ThS (cubic) | lab-measured | linear thermal expansion coefficient 10.3 10⁻⁶/K